formula	heat of adsorption (lab-measured) [kJ/mol]
W (chemisorption, for N)	646.4
Rh (chemisorption, for H2)	108.7
BaSO4 (powder, benzene, low coverage, for C6H6)	70
SiO2 (silicalite (MFI), microporous pure-silica zeolite, zero loading, for Ar)	17.5